Researchers measured KNdP4O12 (P21, monoclinic) and found that its refractive index is 1.6.

When Y3Fe5O12 (at 1550 nm, garnet) is measured, the refractive index is 2.2.

When Na3PO4(H2O2)4(H2O)2 (at 589 nm, middle principal value) is measured, the refractive index is 1.5.

When Al(OH)3 (at 589 nm, least principal value) is measured, the refractive index is 1.6.

Researchers measured CrCl3 (at 589 nm, only one index listed) and found that its refractive index is 2.

Researchers measured LiNbO3 (at 4000 nm, in the basal plane, 298 K) and found that its refractive index is 2.1.

Researchers measured NaF (at 200 nm) and found that its refractive index is 1.4.

When MgSiO3 (at 589 nm, orthorhombic perovskite, middle principal value) is measured, the refractive index is 1.7.

Researchers measured SiO1.9 (amorphous, film, plasma deposited at 200 C) and found that its refractive index is 1.5.

When Ca0.86Fe1.14Si2O6 (at 589 nm, clinopyroxene, greatest principal value) is measured, the refractive index is 1.8.

When NH4SCN (P21/c, at 589 nm, least principal value) is measured, the refractive index is 1.5.

Researchers measured BaNa2MnTiB2Si6O20 (at 589 nm, tienshanite, in the basal plane) and found that its refractive index is 1.7.

When Al2O3 (at 694.3 nm, corundum (ruby), ruby, 0.05 wt% chromium oxide doping, in the basal plane, 298 K) is measured, the refractive index is 1.8.

When ZnS (at 10600 nm, 293 K) is measured, the refractive index is 2.2.

Researchers measured CaFe3Si2O8(OH) (Pnma, at 589 nm, ilvaite, middle principal value) and found that its refractive index is 1.9.

When Ca10(PO4)6Cl2 (at 589 nm, chlorapatite, natural mineral, in the basal plane) is measured, the refractive index is 1.7.

When GaAs (at 900 nm, cubic, -43m) is measured, the refractive index is 3.6.

When CaTiO(SiO4) (at 589 nm, titanite, anisotropic crystal) is measured, the refractive index is 1.9.

Researchers measured CaAl2Si3O10(H2O)3 (at 589 nm, scolecite, mean index) and found that its refractive index is 1.5.

When CaF2 (Fm-3m, at 589 nm, fluorite, 293 K) is measured, the refractive index is 1.4.

When Na2Al12O19 (at 589 nm, along c) is measured, the refractive index is 1.6.

Researchers measured CuI (F-43m, at 589 nm, marshite) and found that its refractive index is 2.4.

When NaI (at 410 nm, Tl-doped scintillator) is measured, the refractive index is 1.9.

When Na2SO4 (at 589 nm, least principal value) is measured, the refractive index is 1.5.